Laboratory data

compound, source, unit cell
Pd4.8P (mP20), experimental, "a = 5.004 Å, b = 7.606 Å, c = 8.416 Å"
"TiAu4 (I4/m, NiMo4 type)", experimental, c = 3.976 Å
"HfFe4.1Al7.9 (I4/mmm, ThMn12 type, 61 at% Al end of homogeneity range)", experimental, a = 8.65 Å
Al2O3 (δ), experimental, "a = 7.96 Å, c = 11.7 Å"